compound & method & activation energy of diffusion [kcal/mol] \\
\hline
Ag0.935Cd0.065 (for Ag, 844 to 1181 K) & experiment & 43 \\
C (graphite, for U, in the basal plane, 1673 to 2473 K) & experiment & 115 \\
Al (Fm-3m, fcc, concentrated alloy, 4.4-15.1 at.% Zn, for Zn) & experiment & 26 \\
Tl (P63/mmc, hcp, for Ag, along c, 358 to 499 K) & experiment & 11 \\
Zr (polycrystal, β, for W, 1173 to 1523 K) & experiment & 56 \\
Fe (polycrystal, for Fe, 1273 to 1573 K) & experiment & 67 \\
SiO2 (amorphous, deuterium gas diffusion, for D, 573 to 1273 K) & experiment & 10 \\
Ti (polycrystal, β, high-energy term of two-exponential fit, for Nb, 1273 to 1923 K) & experiment & 70 \\
KMg3AlSi3O10(OH)2 (phlogopite, natural crystal with 4% annite, under hydrothermal pressure, for Ar, 873 to 1173 K) & experiment & 58 \\
Co0.8976Mn0.1024 (polycrystal, for Mn, 1176 to 1421 K) & experiment & 63 \\
NaCl (intrinsic region, for Na) & experiment & 42 \\
Ag0.864Cd0.136 (for Cd, 795 to 1140 K) & experiment & 39 \\
Au (trace atoms, high temperatures, for Cu) & experiment & 41 \\
Nb (for C) & experiment & 35 \\
Al (chemical diffusion, 0-0.215 at.% Cu, for Cu, 778 to 908 K) & experiment & 31 \\
Cu (for Zn) & experiment & 48 \\
Cu (for Zn, 1073 to 1123 K) & experiment & 45 \\
Na (for Na) & experiment & 10 \\
Al0.903Ag0.097 (for Ag, 673 to 868 K) & experiment & 29 \\
Ag0.974Tl0.026 (polycrystal, for Ag, 913 to 1073 K) & experiment & 42 \\
Co0.8Ni0.2 (polycrystal, ferromagnetic region, for Ni, 1118 to 1321 K) & experiment & 70 \\
Fe (polycrystal, γ, for Fe, 1444 to 1634 K) & experiment & 68 \\
Ag (for Ag, 903 to 1283 K) & experiment & 44 \\
Co0.79Fe0.21 (for Co) & experiment & 65 \\